Reported measurements

Q: What unit cell has been measured for TlDySe2 (monoclinic)?
A: a = 7.29 Å, b = 16.35 Å, c = 4.23 Å.

Task: give the experimental result for Ni2MnGa (Fm-3m, L2_1 Heusler).
Answer: unit cell a = 5.83 Å

Task: give the experimental result for ZnRh2O4 (Fd-3m, spinel).
Answer: unit cell a = 8.54 Å

Task: give the experimental result for CaSiO3 (wollastonite-3T).
Answer: unit cell a = 23.2 Å, b = 7.3 Å, c = 7.06 Å

Q: What unit cell has been measured for Ba3BiIr2O9 (P63/mmc, 6H perovskite, 700 K)?
A: a = 6 Å, c = 15.15 Å.

Q: What unit cell has been measured for S (α (orthorhombic), 293 K)?
A: a = 10.44 Å, b = 12.85 Å, c = 24.37 Å.

Task: give the experimental result for Zn4(OH)2Si2O7(H2O) (hemimorphite, 298 K).
Answer: unit cell a = 8.37 Å, b = 10.72 Å, c = 5.12 Å

Task: give the experimental result for FeP2 (marcasite).
Answer: unit cell a = 4.98 Å, b = 5.66 Å, c = 2.73 Å

Q: What unit cell has been measured for CoGa1.5Rh0.5O4 (Fd-3m, spinel, quenched from 1273 K)?
A: a = 8.39 Å.

Task: give the experimental result for BeAl2Fe2(PO4)2(OH)6 (lefontite, orthorhombic).
Answer: unit cell a = 7.01 Å, b = 10.51 Å, c = 13.12 Å

Q: What unit cell has been measured for Fe0.7Si0.3 (polycrystal, bcc)?
A: a = 2.83 Å.

Q: What unit cell has been measured for Fe17Gd2 (R-3m, Th2Zn17 type)?
A: a = 8.54 Å, c = 12.42 Å.

Task: give the experimental result for (NO)2Ga(NO3)5.
Answer: unit cell a = 7.85 Å, b = 11.66 Å, c = 13.85 Å

Task: give the experimental result for Co(NH3)6I2 (K2PtCl6 type).
Answer: unit cell a = 10.92 Å

Q: What unit cell has been measured for La2CuO4 (ceramic, orthorhombically distorted K2NiF4 type, annealed in 40 atm O2, excess oxygen, content undetermined)?
A: a = 5.36 Å, b = 5.39 Å, c = 13.17 Å.

Q: What unit cell has been measured for LaRh2 (Fd-3m, C15)?
A: a = 7.65 Å.